[experimental] Ba1.2Ca0.8TiSi2O8 (P4bm, ceramic, fresnoite, 298 K): unit cell = a = 8.495 Å, c = 5.189 Å
[experimental] RuPAs (loellingite, 298 K): unit cell = a = 5.26 Å, b = 6.04 Å, c = 2.92 Å
[experimental] InP (298 K): unit cell = a = 5.869 Å
[experimental] Na2SO4 (III): unit cell = a = 5.607 Å, b = 8.955 Å, c = 6.967 Å
[experimental] Ag3SI (Pm-3m, β, 295 K): unit cell = a = 4.897 Å
[experimental] CaIrO3 (post-perovskite, 298 K): unit cell = a = 3.146 Å, b = 9.864 Å, c = 7.298 Å
[experimental] CuI (α, high-temperature phase): unit cell = a = 6.15 Å
[experimental] Ta2O5 (β, orthorhombic): unit cell = b = 3.67 Å
[experimental] Li1.5Fe0.5Ti1.5(PO4)3 (R-3c, powder, Nasicon type, 298 K): unit cell = a = 8.545 Å, c = 20.877 Å
[experimental] TiS1.0Se1.0: unit cell = a = 3.457 Å, c = 5.868 Å
[experimental] Tl2Ba2O5 (orthorhombic): unit cell = a = 6.264 Å, b = 17.258 Å, c = 6.05 Å
[experimental] PrAs (Fm-3m, NaCl type, 298 K): unit cell = a = 6.01 Å
[experimental] Ba4LiBi3O11 (P4/mmm, powder, tetragonal perovskite-type): unit cell = a = 6.101 Å, c = 8.628 Å
[experimental] Sn0.25Te0.75 (Pm-3m, simple cubic, metastable phase): unit cell = a = 3.15 Å
[experimental] MnSi (P213, FeSi type (B20)): unit cell = a = 4.55 Å
[experimental] As2S3 (D5f): unit cell = a = 11.48 Å, b = 9.58 Å, c = 4.22 Å
[experimental] YBa2Cu3O6.11 (P4/mmm, tetragonal, 10 K): unit cell = a = 3.856 Å, c = 11.793 Å
[experimental] Ca3V8O22(H2O)15 (I41/amd, sherwoodite): unit cell = a = 27.8 Å, c = 13.8 Å
[experimental] Cd2InTe3I (F-43m, defect zinc blende): unit cell = a = 6.346 Å
[experimental] BaIrO3 (5H, 298 K): unit cell = a = 9.955 Å, b = 5.743 Å, c = 13.805 Å
[experimental] FeGe2 (I4/mcm, C16): unit cell = a = 5.908 Å, c = 4.957 Å
[experimental] Li2Co(WO4)2 (powder, triclinic): unit cell = a = 4.91 Å, b = 5.66 Å, c = 5.87 Å
[experimental] Na2B4O5(OH)4(H2O)8 (borax, 297 K): unit cell = a = 11.885 Å, b = 10.654 Å, c = 12.206 Å
[experimental] SiB6 (orthorhombic, 300 K): unit cell = a = 14.392 Å, b = 18.267 Å, c = 9.885 Å
[experimental] Sm(OH)2Cl (1s monoclinic): unit cell = a = 6.161 Å
[experimental] SrAl1.5ErSi2.5O1.5N5.5 (hexagonal): unit cell = a = 6.065 Å, c = 9.86 Å
[experimental] CuFeO2 (powder, delafossite, microwave fired): unit cell = a = 3.002 Å
[experimental] Sr2CuF6 (P-4b2, powder): unit cell = a = 5.71 Å, c = 16.458 Å
[experimental] PbO2 (α): unit cell = a = 4.988 Å, b = 5.958 Å, c = 5.465 Å
[experimental] MgSiO3 (clinoenstatite): unit cell = a = 9.62 Å, b = 8.825 Å, c = 5.188 Å
[experimental] Cs3Nb2Cl9 (hexagonal, K3W2Cl9-related): unit cell = a = 7.36 Å, c = 17.45 Å
[experimental] Cd(NO3)2(H2O)4: unit cell = a = 5.828 Å, b = 25.86 Å, c = 11 Å